Laboratory data

formula, source, melting point [°C]
AlCs(SO4)2(H2O)12 (Pa-3), experimental, 117
GeAs2Te4 (incongruent), experimental, 418
Na3ScF6 (congruent), experimental, 894
TiO2 (tetragonal), experimental, 1870
Pb3O2Br2, experimental, 712
"PuFe2 (Fd-3m, C15)", experimental, 1240
Ca2V2O7 (incongruent), experimental, 975
SiBr2ClF, experimental, -99
"Rb2CdP2Se6 (monoclinic, congruent)", experimental, 720
AgBiSe2, experimental, 762
Na2Se, experimental, 875
LaLuO3 (orthorhombically distorted perovskite), experimental, 2210